Experimental results

TiC (film, highest value, magnetron sputtered) was studied experimentally, and its Vickers hardness equals 2900 kgf/mm².
CrN (Fm-3m, NaCl type, microhardness) was studied experimentally, and its Vickers hardness equals 1090 kgf/mm².
Si3N4 (ceramic, representative value for bearing-grade ceramic) was studied experimentally, and its Vickers hardness equals 1500 kgf/mm².
Si3N4 (P31c, (001) face, α, HV 0.3) was studied experimentally, and its Vickers hardness equals 2890 kgf/mm².
As measured, U (Cmcm, polycrystal, α, fine-grained, 300 K) is found to have a Vickers hardness of 250 kgf/mm².
As measured, Mo0.618Ta0.382 (186 K) is found to have a Vickers hardness of 485 kgf/mm².
FeS2 (pyrite) was studied experimentally, and its Vickers hardness equals 1165 kgf/mm².
As measured, Fe70Si10B20 (amorphous, melt-spun wire) is found to have a Vickers hardness of 1100 kgf/mm².
As measured, B4C (approximate value) is found to have a Vickers hardness of 3700 kgf/mm².
As measured, ZrC (Fm-3m, cubic, NaCl-type, load 0.05 kgf) is found to have a Vickers hardness of 2600 kgf/mm².
UO2 (uraninite, natural mineral, mean of reported values) was studied experimentally, and its Vickers hardness equals 765 kgf/mm².
As measured, U (99.95% pure) is found to have a Vickers hardness of 187 kgf/mm².
As measured, Al2O3 (film, wear-resistant coating) is found to have a Vickers hardness of 2100 kgf/mm².
NiAs (niccolite, natural mineral, mean of reported values) was studied experimentally, and its Vickers hardness equals 419 kgf/mm².
As measured, C (Fd-3m, polycrystal, diamond) is found to have a Vickers hardness of 9000 kgf/mm².
As measured, Ta (microhardness, crystal grown on tungsten) is found to have a Vickers hardness of 131 kgf/mm².